| composition | hole mass [m_e], lab-measured |
|---|---|
| Si (heavy holes) | 0.53 |
| InP (zincblende, light holes, 300 K) | 0.12 |